According to lab measurements, SiO2 (silica, listed separately from quartz) has a melting point of 1720 °C.
In the laboratory, Pt (Fm-3m, fcc) shows a melting point of 1755 °C.